Experimental results

composition	heat of fusion (experimental) [kcal/mol]
Cs (Im-3m, bcc)	0.506
Ge	8.8
BeF2 (α)	1.14
Si	11
Re (hexagonal close-packed)	7.9
Ce	1.2
Li2BeF4	10.6
POCl3	3.1
BiF3	5.16
LiH	5.01
O2 (solid)	0.11
Ga (orthorhombic)	1.34
Ag3AsS3 (proustite)	8.8
ZnBr2	4
Sn (A5)	1.7
H3PO4	3.1